Measured properties

As measured, KHSO4 (I, to IV, 491.6 K) is found to have a transition pressure of 0.29 GPa.

As (R-3m, A7, to simple cubic) was studied experimentally, and its transition pressure equals 25 GPa.

MnGa2Se4 (defect tetragonal, to cubic NaCl-type structure, two-phase region from 12 GPa) was studied experimentally, and its transition pressure equals 14 GPa.

As measured, HfO2 (P21/c, powder, monoclinic baddeleyite, to orthorhombic I (Pbca), first appearance on compression, sluggish, 298 K) is found to have a transition pressure of 5.9 GPa.

As measured, H2O (ice I, to ice III, at triple point with liquid, 251.15 K) is found to have a transition pressure of 0.21 GPa.

As measured, CaCO3 (calcite (CaCO3-I), to CaCO3-II, on compression, 298 K) is found to have a transition pressure of 1.6 GPa.

TbVO4 (scheelite, to fergusonite-type) was studied experimentally, and its transition pressure equals 34 GPa.

CsPbBr3 (Pnma, orthorhombic Pbnm, to isostructural orthorhombic Pbnm phase) was studied experimentally, and its transition pressure equals 1.2 GPa.

As measured, CaCO3 (R-3c, calcite (CaCO3-I), to CaCO3-II, 298 K) is found to have a transition pressure of 1.7 GPa.

Zr (polycrystal, α, to omega phase, shock loading, high purity, 298 K) was studied experimentally, and its transition pressure equals 7.1 GPa.

Cs (Im-3m, bcc, to unspecified high-pressure phase, approximate) was studied experimentally, and its transition pressure equals 2.3 GPa.

Zn(IO3)2 (I, to phase II, tentative, structure undetermined) was studied experimentally, and its transition pressure equals 3.6 GPa.